{"formula": "Er (low reliability)", "source": "experimental", "Young's modulus [GPa]": 73.3}
{"formula": "ZrO2 (ceramic, in tension)", "source": "experimental", "Young's modulus [GPa]": 200}
{"formula": "CdTe (polycrystal, hot-pressed Irtran, 298 K)", "source": "experimental", "Young's modulus [GPa]": 36.5}
{"formula": "C (amorphous, film, a-C, sputtered, 2-5% sp3)", "source": "experimental", "Young's modulus [GPa]": 140}
{"formula": "Co (hexagonal)", "source": "experimental", "Young's modulus [GPa]": 212.8}
{"formula": "Zr0.97Y0.06O2.03 (ceramic, tetragonal, static modulus, Y-TZP with 3 mol% Y2O3, second material, 298 K)", "source": "experimental", "Young's modulus [GPa]": 205}
{"formula": "Al2O3", "source": "experimental", "Young's modulus [GPa]": 344}
{"formula": "Mo (bcc)", "source": "experimental", "Young's modulus [GPa]": 336.6}
{"formula": "Mo (as cast)", "source": "experimental", "Young's modulus [GPa]": 329}
{"formula": "ZrO2 (ceramic, technical ceramic, density 5.5 g/cm3)", "source": "experimental", "Young's modulus [GPa]": 210}
{"formula": "Al2O3", "source": "experimental", "Young's modulus [GPa]": 330}
{"formula": "Si3N4 (ceramic, β, isotropic polycrystal)", "source": "experimental", "Young's modulus [GPa]": 310}